Experimental results

Measurements on IrF6 (orthorhombic) yield a formation enthalpy of -580 kJ/mol.